compound & method & quadrupole splitting [mm/s] \\
\hline
FeS2 (Pa-3, pyrite, pyrite in untreated coal, for Fe) & experiment & 0.59 \\
Dy3Fe27.4Cr1.6 (Fe site group 4 of 5, for Fe, 4.2 K) & experiment & 0.04 \\
SmCo3FeB (2c site, for Fe, 298 K) & experiment & 1.163 \\
FeSi (P213, epsilon, for Fe, 500 K) & experiment & 0.37 \\